Values from experiment

[measured] Be: longitudinal speed of sound = 12600 m/s
[measured] Ge2Sb2Te5 (amorphous, film, 298 K): longitudinal speed of sound = 2250 m/s
[measured] CaMgSi2O6 (diopside, isotropic Voigt-Reuss-Hill average from single-crystal elastic constants): longitudinal speed of sound = 7860 m/s
[measured] Ca (Fm-3m, α (Cu type, fcc)): longitudinal speed of sound = 4180 m/s